Laboratory data

## La3Ga5SiO14 (langasite, 298 K)
Experimental results
piezoelectric coefficient e11: -0.44 C/m²